composition	Young's modulus (measured) [GPa]
Al2O3 (whisker, along its axis)	420
Si3N4 (ceramic, commercial dense grade)	290
SiC (ceramic, sintered SiC (SSiC), bulk density 3.1 g/cm3, 293 K)	410
Nb4AlC3 (ceramic, highly textured sample, in the basal plane)	365
ZnSe	70
Pd77.5Ni6Si16.5 (amorphous)	88
Sn	46
Si (300 nm thick cantilever)	169
Al2O3 (ceramic)	346
Al2O3 (along fibre)	470
Ni (whisker, along its axis)	214
B (β)	390
AgCl (Fm-3m, rock salt, along [100])	32
AlN (ceramic, hot-pressed)	330
Fe3O4 (magnetite, isotropic mean value for mineral)	231
Cu (polycrystal, hard drawn wire)	117
SiC (ceramic, α, hot-pressed)	480
(ZrO2)0.98(Y2O3)0.02 (polycrystal, tetragonal, 298 K)	207
W2C (close-packed hexagonal)	421
Al2O3 (R-3c, corundum, synthetic)	380
Cu	124
TiN0.8 (film, approximate composition, 5 um magnetron-sputtered coating on steel, 298 K)	408
Sc3AlN (cubic)	249
H2O (polycrystal, ice, 269 K)	9.8
SiC (ceramic, α (4H reflection used), hot isostatically pressed, ground lengthwise)	400
Ti (P63/mmc, polycrystal, α, commercially pure, grade 4)	104
Ni (wrought/cast)	206
Fe (Im-3m, bcc, along [100])	124
Fe	207
Ge (Fd-3m, diamond, along [100], 298 K)	103
Ti (P63/mmc, polycrystal, α, hcp, commercially pure, ASTM Grade 1)	103
C (polycrystal, pyrolytic graphite, parallel to deposition surface, in the basal plane)	25